Reported measurements

formula	magnetic order (experimental)
NiFeF5(H2O)2 (inverse weberite, frustrated, noncollinear)	ferrimagnetic